Experimental results

compound & method & saturation magnetostriction [10⁻⁶] \\
\hline
Ni81Fe19 & experiment & 0.5 \\
Yb3Fe5O12 (Ia-3d, garnet, along [111], 1.5 K) & experiment & -31 \\
Ni94.9Co1.0Si4.1 (polycrystal, 90 K) & experiment & -22 \\
Fe72Ru8P13C7 (amorphous, melt-quenched ribbon, 298 K) & experiment & 14 \\
Fe83Ga17 (polycrystal, parallel minus perpendicular strain (3/2 lambda_s), textured rolled sheet, argon annealed 1080 C) & experiment & 156 \\
Fe3O4 (spinel, along [100], 298 K) & experiment & -15 \\
Ni (bulk and thin film) & experiment & -30 \\
Fe80B16Zr4 (amorphous) & experiment & 27 \\
Fe50Co48V2 & experiment & 70 \\
CuFe2O4 (spinel, depends on cooling rate) & experiment & -10 \\
Ni3Fe (Pm-3m, polycrystal, ordered Cu3Au type, atomically ordered) & experiment & 10 \\
MgFe2O4 (along [100], 298 K) & experiment & -10 \\
Ti0.04Fe2.96O4 (along [100], 173 K) & experiment & -5 \\
MnFe2O4 (along [100], 298 K) & experiment & -24 \\
Ni (approximate value) & experiment & -40 \\
Fe (along [100], 298 K) & experiment & 21 \\